Nb₂Pt has a band gap of 0 eV. It is a metal.

Going from Tl₃NbS₄ to Sr₂Nb₂O₇, the band gap rises from 2.58 eV to 3.9 eV.

Nb₅Si₃ is a metallic conductor, and has no band gap.

CaBi₂Nb₂O₉ possesses a band gap of 3.46 eV.

Bi₂GaNbO₇ has a 2.75 eV band gap.

NiNb₂O₆ is a semiconductor. Its band gap is about 2.2 eV.

NaNbO₃ is a wide-gap material whose band gap is about 3.4 eV.

The band gap of Nb₃Be₂ is 0 eV, as it is metallic.

The band gap of Hf0.75Nb0.25 is 0 eV, as it is metallic.